compound, source, linear thermal expansion coefficient [10⁻⁶/K]
Rh (293 to 1273 K), measured, 11
"Ga2O3 (β, below room temperature, relative to room temperature, along [100])", measured, 1.8
BeO (293 to 2073 K), measured, 11
"SiC (α, in the basal plane, 800 K)", measured, 4.3
Hf (400 K), measured, 6.2
ZnSe (cubic), measured, 7.1
ThO2, measured, 9.3
"K2FeCl5(H2O) (along c, 298 K)", measured, 21
"Ho5Co6Sn18 (I41/acd, polycrystal, Tb5Rh6Sn18 type, along c, 295 to 753 K)", measured, 15
TaC (face-centred cubic), measured, 6.6
"Ce0.3Sr0.7Cr0.5Mn0.5O3 (perovskite, in air, oxygen content 3-delta, 950 to 1370 K)", measured, 16
"Nd0.07Y0.93Ca4O(BO3)3 (along Z, 298 to 572.5 K)", measured, 5.9
Pt, measured, 9.6
PrSi2 (873 to 1173 K), measured, 11
KI (73 K), measured, 28
"Te (P3121, trigonal, in the basal plane, 293 K)", measured, 30
In3Yb (293 K), measured, 27
"Ag (mean coefficient up to T, 673 K)", measured, 20
Cd (273 to 373 K), measured, 33
"Cu (Fm-3m, fcc, 298 to 1273 K)", measured, 22
"Al2O3 (in the basal plane, 1873 K)", measured, 11
Sr5(PO4)3F (along a), measured, 9.5
"Gd (in the basal plane, 600 K)", measured, 6.3
"Be (in the basal plane, 773 K)", measured, 22
"Au0.525Cd0.475 (β' (orthorhombic), along b, 293 to 318 K)", measured, -12
"In2W3O12 (ceramic, monoclinic, average linear, 300 to 522 K)", measured, 17
FeAl2O4 (spinel), measured, 8.6
"Co (approximate, 298 to 623 K)", measured, 14
"Sr2NiMoO6 (perovskite, oxygen-deficient, in air, 300 to 1253 K)", measured, 12
B (573 to 1073 K), measured, 6.2
"ZnS (hexagonal, along c, 573 to 1173 K)", measured, 7.2
"Y3Sc2Ga3O12 (Ia-3d, garnet)", measured, 8.1